Laboratory data

When Bi0.48Na0.425K0.055Ba0.04TiO3 (ceramic, 001-textured 81%, Bi4Ti3O12 template) is measured, the piezoelectric coefficient d33 is 314 pC/N.
When AlN (P63mc, film, wurtzite) is measured, the piezoelectric coefficient d33 is 6 pC/N.